For CdLa2O2Se2, $E_g$ = 3.3 eV.

For LaMg, the band gap is zero.